Table 6. Band gap of some solids
Material	Eg (eV)
LiCaAlF6	12.65
CaB6	1.0